formula	microindentation hardness (measured) [kgf/mm²]
CaF2 (Fm-3m, (111) face, fluorite, bulk value)	160
ZrS2	95
FeCr2O4 (chromite, natural mineral, mean value)	1206
GdB6 (cubic)	2340
La2S3	360
VN (cubic)	1520
WSi2 (I4/mmm, C11b, 100 g load)	1090
PrB4	1930
ZrGe2	880
Mo2C (hexagonal)	1800
Ta2N (hexagonal)	1220
MnAl4	560
NbSi2 (100 g load)	1050
WB4 (50 g load)	4000
Bi2Te2Se	60
Zr	97
GaAs (zinc blende, 20 g load)	721
TiB2 (film, CVD coating deposited at 900 C, 29 nm grain size)	3700
Cr3Si (polycrystal, matrix of porous hot-pressed billet with Cr particles, 100 h milled 6:1, oxygen contaminated)	1230
NbZn3 (polycrystal, phase grains in two-phase Nb-Zn alloy, 20-50 g load, 298 K)	307
TiSi2 (orthorhombic, 100 g load)	870
MoB2	1380
Y2O3 (film, deposited at 210 °C, grain size 5 um, 298 K)	256
NiSi2 (load 50 g)	1019